The valence and conduction bands of HgO are separated by 2.2 eV. Hg5Tl7 is a metallic conductor, and has no bandgap.